Measured properties

Mo (film, sputtered, 0.8 um thick) by measurement -> Young's modulus 311 GPa
SiO2 (amorphous, fused silica) by measurement -> Young's modulus 66 GPa
Al2O3 (ceramic, 99.7% purity, sintered) by measurement -> Young's modulus 350 GPa
Dy by measurement -> Young's modulus 63 GPa
Mo (Im-3m, bcc) by measurement -> Young's modulus 334 GPa
W (polycrystal, wire) by measurement -> Young's modulus 411 GPa
Cu (fcc, derived from single-crystal elastic constants, along [531]) by measurement -> Young's modulus 114 GPa
Co (P63/mmc, polycrystal, hcp, annealed, 673 K) by measurement -> Young's modulus 188 GPa